Measured properties

When GaAs (at 10600 nm, cubic, point group -43m, r41, 298 K) is measured, the Pockels coefficient is 1.6 pm/V. When KTa0.62Nb0.38O3 (at 546 nm, tetragonal, r33, unclamped, includes converse piezoelectric contribution, poled single domain, 295 K) is measured, the Pockels coefficient is 1400 pm/V. Researchers measured CdTe (at 3390 nm, cubic, point group -43m, r41) and found that its Pockels coefficient is 6.8 pm/V. Researchers measured GaAs (at 10600 nm, r41 = r52 = r63) and found that its Pockels coefficient is 1.6 pm/V. Researchers measured LiNbO3 (r13, congruent composition) and found that its Pockels coefficient is 10 pm/V. When BaTiO3 (at 633 nm, tetragonal, r42, unclamped, derived from measured constants, 296 K) is measured, the Pockels coefficient is 1300 pm/V. Researchers measured CdS (at 10600 nm, r13, unclamped) and found that its Pockels coefficient is 2.5 pm/V. When CdS (P63mc, at 630 nm, wurtzite, r13, clamped, magnitude; sign opposite to r33) is measured, the Pockels coefficient is 1.1 pm/V. When CdTe (at 1000 nm, zincblende, r41, unclamped) is measured, the Pockels coefficient is -4.5 pm/V. Researchers measured ZnS (at 650 nm, cubic, r41) and found that its Pockels coefficient is 2.1 pm/V. Researchers measured BaTiO3 (at 633 nm, r42, unclamped, absolute value, ferroelectric 4mm phase) and found that its Pockels coefficient is 1700 pm/V. When LiNbO3 (at 633 nm, r22 clamped, absolute value, congruent, doped 0.625 mol% ZrO2, 298 K) is measured, the Pockels coefficient is 3.5 pm/V.